Experimental results

TlV3O8 | experimental | melting point 506 °C
SeOCl2 | experimental | melting point 8.5 °C
Dy2Nb2O8 (approximate) | experimental | melting point 1950 °C
KPF6 | experimental | melting point 575 °C
ZrO2 (CaO-stabilised) | experimental | melting point 2680 °C
Na2SO4 (anhydrous salt) | experimental | melting point 880 °C
CsCaBr3 (congruent) | experimental | melting point 821 °C
Cs2MoO4 | experimental | melting point 936 °C
Au0.863Ag0.137 | experimental | melting point 1060 °C
InSbSe3 (incongruent) | experimental | melting point 750 °C
Cd (freezing point) | experimental | melting point 321 °C
Pt0.949Ir0.051 (liquidus, 5 wt% Ir) | experimental | melting point 1800 °C
TiCl4 | experimental | melting point -23 °C
Au0.744Cu0.256 (solidus temperature) | experimental | melting point 932 °C
Mg3Bi2 | experimental | melting point 823 °C
Y2O3 (cubic, approximate) | experimental | melting point 2410 °C
PbTe | experimental | melting point 924 °C
WSi2 (tetragonal) | experimental | melting point 2160 °C
TiO2 | experimental | melting point 1840 °C
LaAlO3 (rhombohedral perovskite) | experimental | melting point 2180 °C
CrAl3 | experimental | melting point 1170 °C
KHSO4 (mercallite) | experimental | melting point 214 °C
LiNO3 | experimental | melting point 251 °C
P5N5F10 | experimental | melting point -50 °C